Values from experiment

By experiment, one obtains for K0.95Li0.05Ta0.22Nb0.78O3 a ferroelectric Curie temperature of 560 K.
Measurements on CaB3O4(OH)3(H2O) yield a ferroelectric Curie temperature of 271 K.
Measurements on Ba2KNb5O15 (tungsten bronze) yield a ferroelectric Curie temperature of 668 K.
Measurements on PbFe0.5Nb0.5O3 (approximate, rhombohedral to cubic) yield a ferroelectric Curie temperature of 385 K.
Measurements on KTa0.65Nb0.35O3 (approximate value) yield a ferroelectric Curie temperature of 283 K.
Measurements on YMnO3 yield a ferroelectric Curie temperature of 1270 K.
Measurements on Ba3CuNb2O9 (ceramic) yield a ferroelectric Curie temperature of 653 K.
Measurements on BaTiO3 (hexagonal) yield a ferroelectric Curie temperature of 74 K.